Laboratory data

composition, source, refractive index
"K2ZrSi2O7 (at 589 nm, khibinskite, middle principal value)", measured, 1.715
Ti (at 3.136 nm), measured, 0.9981